Values from experiment

[measured] KH2PO4 (258 K): piezoelectric coefficient d36 = 26 pC/N
[measured] NH4H2PO4: piezoelectric coefficient d36 = 48.7 pC/N
[measured] NH4H2PO4 (tetragonal): piezoelectric coefficient d36 = 49 pC/N
[measured] NH4H2PO4 (298 K): piezoelectric coefficient d36 = 52 pC/N
[measured] Li2SO4(H2O) (monoclinic, class 2, 298 K): piezoelectric coefficient d36 = -4.2 pC/N
[measured] MgSO4(H2O)7 (epsomite, 298 K): piezoelectric coefficient d36 = -3.84 pC/N